Measured properties

V (bcc, heat of atomization at 298 K, 298 K) | measured | cohesive energy 515 kJ/mol
Be (sublimation enthalpy) | measured | cohesive energy 325.9 kJ/mol